Reported measurements

BaTiO3 (bulk) by measurement -> ferroelectric Curie temperature 400 K
BiFeO3 (perovskite) by measurement -> ferroelectric Curie temperature 1100 K
BiFeO3 by measurement -> ferroelectric Curie temperature 1140 K
Nd0.06Gd1.94(MoO4)3 by measurement -> ferroelectric Curie temperature 432 K
CaB3O4(OH)3(H2O) (colemanite) by measurement -> ferroelectric Curie temperature 270 K
Pb(Zn0.305Nb0.61Ti0.085)O3 (cubic to tetragonal on cooling, relaxor, approximate) by measurement -> ferroelectric Curie temperature 450 K
LuFeO3 (P63cm, hexagonal) by measurement -> ferroelectric Curie temperature 1050 K
BaTiO3 (highest of three listed transitions) by measurement -> ferroelectric Curie temperature 406 K
Pb0.9Ge0.1Te (approximate, cubic to rhombohedral transition) by measurement -> ferroelectric Curie temperature 220 K
Fe3B7O13Br (boracite, -43m to mm2 transition, first order) by measurement -> ferroelectric Curie temperature 495 K
PbFe0.5Nb0.5O3 (ceramic, smeared transition, permittivity maximum) by measurement -> ferroelectric Curie temperature 371 K
TbMnO3 by measurement -> ferroelectric Curie temperature 28 K